Experiment gives Re (calorimetric) a Debye temperature of 300 K. Experiments find that As (fit where heat capacity is half the Dulong-Petit value, calorimetric) has a Debye temperature of 285 K. Experiment gives Ag (calorimetric, 0 K) a Debye temperature of 226 K. Experiments find that Zn (hexagonal, approximate) has a Debye temperature of 310 K. Experiments find that Pb (best overall fit to heat capacity data, calorimetric) has a Debye temperature of 105 K. Experiment gives C (Fd-3m, diamond, fit where Cv is about half the Dulong-Petit value, calorimetric) a Debye temperature of 1860 K. Experiments find that KBr (from elastic constants extrapolated to 0 K, elastic, 0 K) has a Debye temperature of 172 K. Experiments find that C (diamond, from low-temperature T^3 law, calorimetric) has a Debye temperature of 2230 K. Experiments find that Se (γ, calorimetric) has a Debye temperature of 152 K. Experiment gives La (β, low-temperature limit, calorimetric) a Debye temperature of 142 K. Experiments find that Ar (solid, from low-temperature specific heat, calorimetric) has a Debye temperature of 92 K. Experiment gives La6Ni6P17 (I-43m, polycrystal, calorimetric) a Debye temperature of 380 K. Experiment gives Sn (low-temperature limit, from T^3 specific heat, calorimetric) a Debye temperature of 200 K. Experiments find that MgSiO3 (perovskite, from room-temperature elastic moduli, elastic, 298 K) has a Debye temperature of 1094 K. Experiment gives LuNi2B2C (calorimetric, 1 to 20 K) a Debye temperature of 350 K. Experiment gives W (Debye fit to heat capacity at T near Debye temperature, calorimetric) a Debye temperature of 310 K. Experiment gives K4Co7O14 (calorimetric) a Debye temperature of 404 K. Experiments find that Ag (from specific heat between 1/3 and 2/3 of theta, calorimetric) has a Debye temperature of 220 K. Experiments find that Ga (calorimetric) has a Debye temperature of 326 K. Experiments find that Ni (from low-temperature T^3 heat capacity, calorimetric) has a Debye temperature of 450 K. Experiments find that Y3Fe5O12 (Ia-3d, powder, garnet, Fe at octahedral 16a site, from recoil-free fraction) has a Debye temperature of 385 K. Experiments find that LaIn3 (calorimetric) has a Debye temperature of 170 K. Experiment gives TlCl (Pm-3m, CsCl type, Hill average from single-crystal constants, elastic, 298 K) a Debye temperature of 126.8 K. Experiment gives Ta (bcc, calorimetric, 0 K) a Debye temperature of 247 K.